Reported measurements

When NbSi2 (P6222, CrSi2 type, congruent) is measured, the melting point is 1940 °C.

Researchers measured LiRb(NO3)2 and found that its melting point is 191 °C.